Laboratory data

By experiment, one obtains for CaCO3 (P63/mmc, vaterite, larger hexagonal cell) a unit cell of a = 7.148 Å, c = 16.949 Å. Measurements on BaZnGeSe4 (orthorhombic) yield a unit cell of a = 11.325 Å, b = 11.253 Å, c = 6.292 Å. By experiment, one obtains for ZrC0.58 (Fm-3m, fcc (B1), Zr-rich phase boundary, quenched, 298 K) a unit cell of a = 4.691 Å. Measurements on NiAs (P63/mmc, NiAs type) yield a unit cell of a = 3.62 Å, c = 5.04 Å. Measurements on F (α, mC8, below -227.6 C) yield a unit cell of a = 5.5 Å, c = 7.28 Å. By experiment, one obtains for SnNi2.58Te2 (hexagonal) a unit cell of a = 3.931 Å, c = 15.795 Å. By experiment, one obtains for Pt(NH3)4(TcO4)2 a unit cell of a = 5.178 Å, b = 7.725 Å, c = 7.935 Å. Measurements on Ca3(AsO4)2(H2O)11 (phaunouxite) yield a unit cell of a = 12.563 Å, b = 12.181 Å, c = 6.205 Å. By experiment, one obtains for Cs (Im-3m, bcc, 100 K) a unit cell of a = 6.06 Å. By experiment, one obtains for AlSb (F-43m, zincblende, 293 K) a unit cell of a = 6.13 Å. By experiment, one obtains for Nb0.494Zr0.428W0.078 (bcc, quenched; composition converted from wt.% analysis) a unit cell of a = 3.378 Å. Measurements on GeTe (Fm-3m, NaCl type, 733 K) yield a unit cell of a = 6.01 Å. Measurements on Bi2O3 (Fm-3m, δ (cubic fluorite), 1051 K) yield a unit cell of a = 5.655 Å. Measurements on AuCl3 yield a unit cell of a = 6.57 Å, b = 11.04 Å, c = 6.44 Å. Measurements on Rb2RuF6 (powder, cubic) yield a unit cell of a = 8.51 Å. By experiment, one obtains for In2Bi a unit cell of a = 5.496 Å, c = 6.579 Å. By experiment, one obtains for Na3CeSi6O15(H2O)2 (sazhinite-(Ce)) a unit cell of a = 7.5 Å, b = 15.62 Å. By experiment, one obtains for Ru (hex) a unit cell of a = 2.7 Å. By experiment, one obtains for IrAs2 (iridarsenite, synthetic) a unit cell of a = 6.05 Å, b = 6.06 Å, c = 6.18 Å. Measurements on W2N (cubic) yield a unit cell of a = 4.118 Å. Measurements on Mg10Si3O14(OH)4 (superhydrous phase B, 300 K) yield a unit cell of a = 5.108 Å. By experiment, one obtains for MnSO4(H2O)4 a unit cell of a = 6.02 Å, b = 13.76 Å, c = 8.01 Å. By experiment, one obtains for Mn3NbZnFeGe2O12 (Ia-3d, garnet) a unit cell of a = 12.49 Å. By experiment, one obtains for GaMgMnO4 (Fd-3m, cubic spinel, 298 K) a unit cell of a = 8.35 Å.